Experimental results

Task: give the experimental result for Ca3Fe2Si3O12 (Ia-3d, at 589 nm, andradite garnet).
Answer: refractive index 1.89

Task: give the experimental result for AgGaS2 (at 530 nm, along c, 293 K).
Answer: refractive index 2.62